Task: give the experimental result for Cu2O (Pn-3m, cuprite, 298.15 K).
Answer: heat capacity 62.5 J/(mol K)